Reported measurements

Researchers measured Bi (standard atomisation enthalpy at 298 K, 298 K) and found that its cohesive energy is 210 kJ/mol. When Ir (atomization enthalpy at 0 K, 0 K) is measured, the cohesive energy is 668 kJ/mol.